Q: What thermal conductivity has been measured for KCl (298 K)?
A: 6.6 W/(m K).

Q: What thermal conductivity has been measured for Yb0.06Y1.94O3 (ceramic, 87 K)?
A: 52 W/(m K).

Q: What thermal conductivity has been measured for Au (wrought, 298 K)?
A: 297 W/(m K).

Q: What thermal conductivity has been measured for ZrSiO4 (I41/amd, ceramic, zircon, 1273 K)?
A: 4.1 W/(m K).

Q: What thermal conductivity has been measured for AgSbTe2 (Fm-3m, rock-salt, disordered Ag/Sb)?
A: 0.63 W/(m K).

Task: give the experimental result for Ba8Ga16Sn30 (clathrate-I, p-type, 298 K).
Answer: thermal conductivity 0.4 W/(m K)

Q: What thermal conductivity has been measured for PbTe (total, n-type doped, 298 K)?
A: 3.89 W/(m K).

Q: What thermal conductivity has been measured for Al2O3 (ceramic, hexagonal, 400 K)?
A: 27.2 W/(m K).

Q: What thermal conductivity has been measured for Y3Al5O12 (Ia-3d, garnet, undoped, 300 K)?
A: 13 W/(m K).

Q: What thermal conductivity has been measured for Co (α (hcp), 300 K)?
A: 95 W/(m K).

Task: give the experimental result for KCl (artificial crystal, 345 K).
Answer: thermal conductivity 6.4 W/(m K)

Task: give the experimental result for UN (Fm-3m, NaCl type, 298 K).
Answer: thermal conductivity 12.6 W/(m K)

Q: What thermal conductivity has been measured for CaSO4(H2O)2 (gypsum, monoclinic, tensor component k11, 298 K)?
A: 2.6 W/(m K).

Q: What thermal conductivity has been measured for Si (1000 K)?
A: 31 W/(m K).

Q: What thermal conductivity has been measured for U (highest-purity specimen, 300 K)?
A: 28 W/(m K).

Q: What thermal conductivity has been measured for Mn0.05Ti0.95O (Fm-3m, ceramic, NaCl type, lattice part, 800 K)?
A: 0.9 W/(m K).

Task: give the experimental result for FeSi2 (polycrystal, β, ball-milled and hot-pressed at 900 C, no second phase added, 298 K).
Answer: thermal conductivity 5 W/(m K)

Q: What thermal conductivity has been measured for BaCu1.9Ag0.1Te2 (300 K)?
A: 0.6 W/(m K).

Q: What thermal conductivity has been measured for Si3N4 (ceramic, 293 K)?
A: 40 W/(m K).

Q: What thermal conductivity has been measured for V (Im-3m, A2)?
A: 31.5 W/(m K).

Task: give the experimental result for LiIO3 (in the basal plane, 400 K).
Answer: thermal conductivity 1.2 W/(m K)

Task: give the experimental result for Ni (99.94% pure, 473.15 K).
Answer: thermal conductivity 73.269 W/(m K)

Task: give the experimental result for Al (approximate, building-grade material).
Answer: thermal conductivity 200 W/(m K)

Task: give the experimental result for Sb2Te3.
Answer: thermal conductivity 2.5 W/(m K)